When Sn (250 K) is measured, the thermal conductivity is 70 W/(m K).
When In0.914Pb0.086 (approximate value, 77 K) is measured, the thermal conductivity is 24 W/(m K).
Researchers measured Bi2S2.90Cl0.10 (polycrystal, orthorhombic, Cl-doped, textured sintered sample, perpendicular to pressing direction, total, 673 K) and found that its thermal conductivity is 0.45 W/(m K).
Researchers measured Sn20.5As22I8 (clathrate, 210 K) and found that its thermal conductivity is 0.4 W/(m K).
Researchers measured CaF2 (polycrystal, hot forged, 300 K) and found that its thermal conductivity is 10 W/(m K).
When B4C (ceramic, dense, fine-grained, typical value, 298 K) is measured, the thermal conductivity is 30 W/(m K).
When Ge (300 K) is measured, the thermal conductivity is 59.9 W/(m K).
When Y (293 K) is measured, the thermal conductivity is 14.654 W/(m K).